As measured, MgO (substrate material) is found to have a Young's modulus of 300 GPa.
As measured, Pt (Fm-3m, fcc, 293 K) is found to have a Young's modulus of 169 GPa.
As measured, Si3N4 (ceramic, hot-pressed, zero porosity) is found to have a Young's modulus of 320 GPa.
As measured, Al2O3 (polycrystal, α, fibre, >99 wt% pure, tensile) is found to have a Young's modulus of 380 GPa.